In the laboratory, Na4Fe(CN)5NO2 (relative to metallic Fe, for Fe, 298 K) shows an isomer shift of 0.005 mm/s.

In the laboratory, FeAsS (arsenopyrite, relative to metallic iron, for Fe, 77 K) shows an isomer shift of 0.26 mm/s.

According to lab measurements, Ca (dilute 197Au impurity in the host lattice, against metallic gold, for Au) has an isomer shift of 8.7 mm/s.

According to lab measurements, Fe (dilute 197Au impurity in the host lattice, against metallic gold, for Au) has an isomer shift of 5.77 mm/s.

According to lab measurements, Ba0.15La0.85CoO3 (relative to Fe; high-spin Fe3+ line, 57Co-doped sample as source, for Fe, 300 K) has an isomer shift of 0.61 mm/s.

In the laboratory, CsSnBr3 (perovskite, relative to BaSnO3, for Sn, 295 K) shows an isomer shift of 3.89 mm/s.

According to lab measurements, EuSO4 (Pnma, BaSO4 type, against monoclinic Eu2O3, 151Eu 21.6 keV, for Eu, 298 K) has an isomer shift of -14.57 mm/s.

In the laboratory, Rb2SnCl6 (relative to BaSnO3 source, for Sn, 80 K) shows an isomer shift of 0.43 mm/s.